Values from experiment

Q: What bond length has been measured for CrO3 (average, terminal Cr-O, for Cr-O)?
A: 1.6 Å.

Task: give the experimental result for Fe40Ni40B20 (amorphous, for B-Ni).
Answer: bond length 2 Å

Task: give the experimental result for AmO2 (CaF2 type, for Am-O).
Answer: bond length 2.3 Å

Q: What bond length has been measured for SiC (four-coordinate structure, for Si-C)?
A: 1.9 Å.

Task: give the experimental result for Yb2O3 (for Yb-O).
Answer: bond length 2.2 Å

Q: What bond length has been measured for Si3N4 (Fd-3m, γ (cubic spinel), Si(1)-N, tetrahedral site, for Si-N)?
A: 1.8 Å.

Task: give the experimental result for SrFe2As2 (I4/mmm, ThCr2Si2 type, for Sr-As, 250 K).
Answer: bond length 3.3 Å

Task: give the experimental result for K2Mo8O16 (Mo(2)-O(7), regular clusters, for Mo-O).
Answer: bond length 2.1 Å

Q: What bond length has been measured for Na2SiO3(H2O)6 (mean Si-O distance in the silicate tetrahedra, for Si-O)?
A: 1.6 Å.

Q: What bond length has been measured for K3Nd(PO4)2 (P21/m, monoclinic, average, 7-coordinate Nd, for Nd-O)?
A: 2.4 Å.

Q: What bond length has been measured for CaSO4(H2O)2 (gypsum, water, first H, for O-H)?
A: 1 Å.

Task: give the experimental result for Na2UF6 (γ, orthorhombic, for Na-F).
Answer: bond length 2.4 Å

Q: What bond length has been measured for Cu2P2O7 (β, mean over all PO4 tetrahedra, for P-O)?
A: 1.5 Å.

Q: What bond length has been measured for PrSr2Mn2O7 (polycrystal, in-plane Mn-O(3), for Mn-O, 298 K)?
A: 1.9 Å.

Q: What bond length has been measured for RbNiF3 (P63/mmc, 6H, Ni(1)-F(2), six bonds, for Ni-F)?
A: 2 Å.

Q: What bond length has been measured for La0.7Sr0.3Mn0.9Cr0.1O3 (R-3c, for Mn-O, 298 K)?
A: 2 Å.

Q: What bond length has been measured for LiNiO2 (R-3m, α-NaFeO2 type, four short bonds of locally distorted NiO6 octahedron, for Ni-O)?
A: 1.9 Å.

Q: What bond length has been measured for Na (for Na-Na)?
A: 3.7 Å.

Q: What bond length has been measured for BaF2 (CaF2 type, for Ba-F)?
A: 2.7 Å.

Task: give the experimental result for DyS (Fm-3m, NaCl type (B1), for Dy-S).
Answer: bond length 2.8 Å

Task: give the experimental result for SrAl3(PO4)(PO3OH)(OH)6 (R-3m, goyazite, alunite type, for P-O).
Answer: bond length 1.5 Å

Q: What bond length has been measured for YBa2Cu3O6.66 (Pmmm, powder, orthorhombic, Cu1-O1 chain bond, for Cu-O, 296 K)?
A: 1.9 Å.

Task: give the experimental result for Ba1.14Mo8O16 (shortest distance in regular 10-electron Mo4 cluster, for Mo-Mo).
Answer: bond length 2.6 Å

Q: What bond length has been measured for Be (P63/mmc, hcp (A3), for Be-Be)?
A: 2.2 Å.

Q: What bond length has been measured for MoO2Cl2(POCl3) (P21/c, terminal oxygen, for Mo-O)?
A: 1.7 Å.

Q: What bond length has been measured for BaF2 (Fm-3m, fluorite, for Ba-F)?
A: 2.7 Å.

Q: What bond length has been measured for Mg3Al2Si3O12 (Ia-3d, garnet, mean over the polyhedron, for Al-O)?
A: 1.9 Å.

Q: What bond length has been measured for In (face-centered tetragonal, for In-In, 293 K)?
A: 3.2 Å.

Q: What bond length has been measured for CuS (P63/mmc, covellite, triangular CuS3, for Cu-S)?
A: 2.2 Å.

Q: What bond length has been measured for BiOBr (P4/nmm, PbFCl type, four halogens in same layer, for Bi-Br)?
A: 3.2 Å.

Q: What bond length has been measured for AcOF (CaF2 type, for Ac-(O,F))?
A: 2.6 Å.

Task: give the experimental result for Bi0.34Ca2.66Fe3.67V1.33O12 (Ia-3d, garnet, dodecahedral mixed site average, shorter of two distances, for (Bi,Ca)-O).
Answer: bond length 2.4 Å